Reported measurements

[experimental] Al2Si2O5(OH)4 (at 589 nm, dickite, greatest principal value): refractive index = 1.566
[experimental] PbO (at 671 nm, litharge, tetragonal, lithium light, in the basal plane): refractive index = 2.665
[experimental] ErCl3(H2O)6 (at 589.3 nm, monoclinic, least principal value): refractive index = 1.574
[experimental] CoSO3(H2O)6 (at 589 nm, along c): refractive index = 1.506
[experimental] C (polycrystal, at 10600 nm, diamond, CVD, 298 K): refractive index = 2.38
[experimental] CdS (P63mc, at 589 nm, greenockite, least principal value): refractive index = 2.506
[experimental] GaAs (at 900 nm, cubic): refractive index = 3.6
[experimental] Al2Si4O10(OH)2 (at 589 nm, pyrophyllite, single listed index): refractive index = 1.59
[experimental] K2MgF4 (at 589 nm, middle principal value): refractive index = 1.379
[experimental] Si3N4 (at 589.3 nm): refractive index = 2.04
[experimental] MoSi2 (I4/mmm, at 590.4 nm, C11b, in the basal plane): refractive index = 4.734
[experimental] CdTe (at 14000 nm): refractive index = 2.693